When Ni (monovacancy, trapping model analysis) is measured, the vacancy formation energy is 1.6 eV.
Researchers measured Ni and found that its vacancy formation energy is 1.8 eV.